| compound | pressure derivative of the bulk modulus, measured |
|---|---|
| SrTiO3 (Pm-3m, cubic perovskite, adiabatic) | 5.74 |
| TiO2 (P42/mnm, rutile, isothermal, 298 K) | 6.84 |
| Mg2Si2O6 (P21/c, clinoenstatite P21/c) | 6.6 |
| MgO (Fm-3m, periclase) | 4.13 |
| Ca3Al2Si3O12 (Ia-3d, powder, grossular, bulk modulus fixed at 168.4 GPa) | 6.1 |
| Xe (solid) | 7.9 |
| CaO (Fm-3m, rock salt, isothermal modulus, 298 K) | 4.84 |
| HfO2 (ZrO2 type) | 5 |
| Si | 4.11 |
| Xe (solid, 0 K) | 5.48 |
| K (298 K) | 3.43 |
| KF (298 K) | 5.02 |
| NiF2 (isothermal, 298 K) | 5.07 |
| CsBr (Pm-3m, CsCl structure, adiabatic, dB_S/dP, 298 K) | 5.71 |
| Fe2SiO4 (Fd-3m, ringwoodite, isothermal, converted from adiabatic) | 5.6 |
| Mo (isothermal) | 3.5 |
| Zr2.86(N0.88O0.12)4 (I-43d, polycrystal, cubic, Th3P4 type, third-order Birch-Murnaghan fit to 45 GPa, 298 K) | 4.4 |
| MgAl2O4 (Fd-3m, spinel, adiabatic K_S, isothermal pressure derivative, 298 K) | 4.18 |
| CsCl | 5.98 |
| Al2O3 (adiabatic, 298 K) | 4.19 |
| LiF (powder, equation-of-state fit) | 4.3 |
| AgCl0.391Br0.609 | 6.866 |
| GaP (adiabatic) | 4.76 |
| Fe (P63/mmc, hcp, Birch-Murnaghan EoS fit, extrapolated to zero pressure, 298 K) | 6.2 |